Pb (Fm-3m, fcc) by measurement -> elastic constant C12 39 GPa